What is the band gap of CaPd2As2? It has none, as it is a metal. For CaMo6S8, the band gap is zero.